Experimental results

Experiment gives Al2O3 (sapphire, 1000 K) a thermal conductivity of 10 W/(m K).
Experiment gives TaC (1503 K) a thermal conductivity of 16 W/(m K).
Experiment gives AlN (ceramic, sintered) a thermal conductivity of 125 W/(m K).
Experiment gives C (pyrolytic graphite, in the basal plane, 298 K) a thermal conductivity of 500 W/(m K).
Experiment gives ZrO2 (ceramic, approximate, 298 K) a thermal conductivity of 3 W/(m K).
Experiment gives Hf (273 K) a thermal conductivity of 22 W/(m K).
Experiments find that Lu (polycrystal, 273.2 K) has a thermal conductivity of 17 W/(m K).
Experiment gives Al2O3 (ceramic, nominal 99.5% Al2O3, specific gravity 3.89, 293 K) a thermal conductivity of 35.6 W/(m K).
Experiment gives C60 (fullerene, 300 K) a thermal conductivity of 0.4 W/(m K).
Experiments find that TaC (cubic) has a thermal conductivity of 23 W/(m K).
Experiments find that ZrN (typical recommended value, 1273 K) has a thermal conductivity of 23.5 W/(m K).
Experiments find that Mg2Sn0.85Ge0.15 (polycrystal, lattice part, Sb-doped n-type, 298 K) has a thermal conductivity of 2.7 W/(m K).